Experiments find that Al2O3 (R-3c, ruby, lightly Cr-doped, in the basal plane) has a refractive index of 1.8.
Experiments find that CuCl (at 10000 nm) has a refractive index of 1.9.
Experiments find that FePO4(H2O)2 (P21/c, at 589 nm, phosphosiderite, greatest principal value) has a refractive index of 1.7.
Experiments find that PbF2 has a refractive index of 1.8.
Experiment gives NH4Cr(SO4)2(H2O)12 (at 589 nm, cubic) a refractive index of 1.5.
Experiment gives NiSO4(H2O)6 (at 589 nm, α, in the basal plane) a refractive index of 1.5.
Experiments find that BaCl2(H2O)2 (monoclinic, red light, least principal value) has a refractive index of 1.6.
Experiments find that FeCO3 (R-3c, at 589 nm, siderite, greatest principal value) has a refractive index of 1.9.
Experiment gives LiNbO3 (along c) a refractive index of 2.3.
Experiment gives BaAl2(CO3)2(OH)4(H2O)3 (at 589 nm, hydrodresserite, least principal value) a refractive index of 1.5.
Experiments find that CuAlSe2 (at 2000 nm, in the basal plane) has a refractive index of 2.5.
Experiment gives AlAsO4 (at 589.6 nm, trigonal) a refractive index of 1.6.
Experiment gives Y3Sc2Ga3O12 (Ia-3d, at 1060 nm, garnet, Cr,Nd-doped) a refractive index of 1.9.
Experiment gives LiNbO3 (film, at 632.8 nm, epitaxial on LiTaO3, grown by melting, along c) a refractive index of 2.2.
Experiment gives GeO2 (at 589 nm, quartz type, along c) a refractive index of 1.7.
Experiments find that Na3Mn5Si8O24 (C2/m, at 589 nm, ungarettiite, greatest principal value) has a refractive index of 1.8.
Experiments find that MgCrO4(H2O)7 (at 589 nm, orthorhombic, middle principal value) has a refractive index of 1.6.
Experiment gives H2O (at 589 nm, ice, along c, 269 K) a refractive index of 1.3.
Experiment gives Ag (at 584 nm) a refractive index of 0.055.
Experiments find that Ca(OH)2 (at 589 nm) has a refractive index of 1.6.
Experiments find that NaCaSr3Y(CO3)6(H2O)3 (P1, at 589 nm, donnayite-(Y), middle principal value) has a refractive index of 1.6.
Experiment gives SrCO3 (Pnma, at 589 nm, strontianite, middle principal value) a refractive index of 1.7.
Experiments find that Ga2O3 (β, monoclinic, least principal value) has a refractive index of 1.9.
Experiment gives KH2PO4 (approximate, in the basal plane) a refractive index of 1.5.